formula & method & effective paramagnetic moment [μB] \\
\hline
Y3Fe62B14 (amorphous, for Fe) & experiment & 3.76 \\
CeAg2Sn2 (Curie-Weiss fit 5-250 K, sample contains minor impurity phases, for Ce) & experiment & 1.82 \\
Ce (β, for Ce, 298 K) & experiment & 2.61 \\
UPt3 (for U) & experiment & 2.9 \\
Ho2O3 (body-centred cubic, for Ho) & experiment & 10.5 \\
NdCu2Si2 (for Nd) & experiment & 3.7 \\
BiCr0.6Ga0.4O3 (R3c, for Cr, 150 to 400 K) & experiment & 3.839 \\
Cs2CrOCl5 (K2PtCl6 type, for Cr, 298 K) & experiment & 1.8 \\
TmBa2Cu3O7 (ceramic, normal state, 315 mT, oxygen content given only as O(9-y), for Tm) & experiment & 7.7 \\
Fe2O3 (α, rhombohedral, for Fe) & experiment & 6.4 \\
K4Mn(CN)6(H2O)3 (for Mn, 90 K) & experiment & 2.03 \\
GdBa2Cu3O7 (for Gd) & experiment & 7.9 \\
CsO3 (RbO3 type, per O3- ozonide anion, Curie-Weiss above 50 K, for O) & experiment & 1.74 \\
Eu(NH3)6 (bcc, for Eu) & experiment & 7.9 \\
Ce3S4 (for Ce, 298 K) & experiment & 2.27 \\
Tl2CoF4 (for Co, 298 K) & experiment & 4.56 \\
GdCo2Ge2 (I4/mmm, for Gd) & experiment & 6.96 \\
Cs4O6 (powder, per hyperoxide anion O2-, not per O atom; fit above 200 K at 5 T; sample contains about 7% CsO2, for O, 200 to 300 K) & experiment & 2.01 \\
Tm2O3 (for Tm, 290 to 700 K) & experiment & 7.28 \\
CoS2 (Pa-3, pyrite type, approximate, for Co) & experiment & 1.84 \\
CeAs (Fm-3m, NaCl type, for Ce) & experiment & 2.67 \\
Cs2NaNdCl6 (for Nd, 2.4 to 15 K) & experiment & 2.76 \\
Ce2In (fit above about 73 K, for Ce) & experiment & 2.62 \\
FeSiF6(H2O)6 (principal moment perpendicular to axis, approximate, reduced by zero-field splitting, for Fe, in the basal plane, 4 K) & experiment & 4.5 \\
TmMn6Sn6 (for Mn) & experiment & 3.48 \\
Nd (α, paramagnetic state, for Nd, 298 K) & experiment & 3.45 \\
CeTl (fit above about 73 K, for Ce) & experiment & 2.58 \\
NH4FeCl3 (fit below 80 K, for Fe) & experiment & 5.79 \\
CeCu2Si2 (Curie-Weiss fit above 50 K, for Ce) & experiment & 2.62 \\
Y(Co0.85Al0.15)2 (for Co) & experiment & 2.15 \\
MoCl3 (monoclinic AlCl3-type, for Mo, 295 K) & experiment & 0.49 \\
TbAl3 (for Tb) & experiment & 10 \\